compound & method & mean surface energy [J/m²] \\
\hline
ZrO2 (tetragonal, surface enthalpy, nanocrystalline samples, area from XRD crystallite size) & experiment & 0.9 \\
Cu & experiment & 1.77 \\
W (solid, at elevated temperature) & experiment & 2.9 \\
Mo (2623 K) & experiment & 1.96 \\
Fe (in helium, 1723 K) & experiment & 2.3 \\
Cu & experiment & 1.73 \\
Cu (1323 K) & experiment & 1.735 \\
Pt (generally measured at elevated temperature) & experiment & 2.1 \\
Na & experiment & 0.28 \\
Ag (thin foil, mean over temperature range, 923 to 1123 K) & experiment & 1.14 \\
Al2O3 (powder) & experiment & 1.9 \\
Ti (1411 to 1589 K) & experiment & 1.938 \\
Fe (δ, high temperature, printed temperature unit doubtful) & experiment & 2.22 \\
CaO (powder, surface enthalpy from heat of dissolution of powder, 296 K) & experiment & 1.37 \\
ZrC (1373 K) & experiment & 0.8 \\
CaO (total surface energy (enthalpy), 296 K) & experiment & 1.31 \\